- BaF2 (at 4000 nm): refractive index (experimental) 1.458
- MgSiO3 (at 589 nm, enstatite, single listed index): refractive index (experimental) 1.65